Laboratory data

## AlF3 (298 K)
Lab-measured results
heat capacity: 75 J/(mol K)

## Mg2SiO4 (forsterite, 298 K)
Lab-measured results
heat capacity: 119 J/(mol K)

## KH2PO4 (tetragonal, 298 K)
Lab-measured results
heat capacity: 120 J/(mol K)

## Fe2SiO4 (298 K)
Lab-measured results
heat capacity: 133 J/(mol K)